Laboratory data

According to lab measurements, NiZr2 (cubic) has a unit cell of a = 12.18 Å.
In the laboratory, Gd5Si3 (P63/mcm, Mn5Si3 type) shows a unit cell of c = 6.402 Å.